Laboratory data

- W (polycrystal, for Nb, 1578 to 2640 K): activation energy of diffusion (measured) 137.6 kcal/mol
- Th (polycrystal, α, for Fe): activation energy of diffusion (measured) 19.3 kcal/mol
- Ag0.5Au0.5 (for Ag, 903 to 1283 K): activation energy of diffusion (measured) 43.41 kcal/mol
- Pd0.8Ag0.2 (for T): activation energy of diffusion (measured) 5.7 kcal/mol
- Pb0.129Tl0.871 (polycrystal, for Pb, 479 to 596 K): activation energy of diffusion (measured) 29.71 kcal/mol
- ZrH2 (for H): activation energy of diffusion (measured) 11.4 kcal/mol
- Ti (polycrystal, beta, high-energy term of two-exponential fit, for Ni, 1198 to 1873 K): activation energy of diffusion (measured) 52.5 kcal/mol
- Mg (for Ar, 603 to 813 K): activation energy of diffusion (measured) 52 kcal/mol
- Ni0.506Co0.494 (for Co, 1383 to 1592 K): activation energy of diffusion (measured) 59.8 kcal/mol
- Pd0.4Ag0.6 (foil not annealed, for D): activation energy of diffusion (measured) 9.3 kcal/mol
- Na2Al2Si3O10(H2O)2 (natrolite, water diffusion near saturation, for H2O): activation energy of diffusion (measured) 15 kcal/mol
- Au0.495Cd0.505 (Pm-3m, B2, for Au, 623 to 873 K): activation energy of diffusion (measured) 27 kcal/mol